CdS (n-type; average where reported values spread, with Pd, 300 K) | experimental | Schottky barrier for electrons 0.62 eV